Measured properties

Experiments find that AlSb has a bulk modulus of 56 GPa.
Experiment gives Ta4AlC3 (MAX phase) a bulk modulus of 261 GPa.
Experiment gives CsBr (cubic, from single-crystal elastic constants, 573 K) a bulk modulus of 13.9 GPa.
Experiments find that (Fe0.9Mg0.1)2SiO4 (Fd-3m, γ (spinel), isothermal, K' fixed at 4.0, 298 K) has a bulk modulus of 196 GPa.